Measured properties

composition, source, density [g/cm³]
"Ba2Mn2Fe12O22 (R-3m, Y-type hexaferrite)", experimental, 5.4
NpOS, experimental, 9.7
"Na4Si4S10 (orthorhombic, experimental density)", experimental, 2.1
Mg(OH)2 (given as specific gravity), experimental, 2.4